Laboratory data

When Al (cubic) is measured, the melting point is 660 °C.

When Pd2Si is measured, the melting point is 1394 °C.

Researchers measured TaC (fcc) and found that its melting point is 3990 °C.

When FeAl2O4 (hercynite, approximate) is measured, the melting point is 1780 °C.

When Bi2PdO4 (decomposes above melting point) is measured, the melting point is 835 °C.

Researchers measured MnCl2(H2O)4 (monoclinic) and found that its melting point is 58 °C.

When ZrO2 (approximate) is measured, the melting point is 2750 °C.

Researchers measured Rb2Pr(NO3)5(H2O)4 and found that its melting point is 63.5 °C.

Researchers measured Co3Si and found that its melting point is 1215 °C.

Researchers measured PuCl3 (hexagonal) and found that its melting point is 760 °C.

Researchers measured TaB2 (P6/mmm, AlB2 type) and found that its melting point is 3000 °C.

Researchers measured Pd (99.99% purity) and found that its melting point is 1552 °C.